## Li2SO4(H2O) (monoclinic)
Measured results
piezoelectric coefficient d34: -2.1 pC/N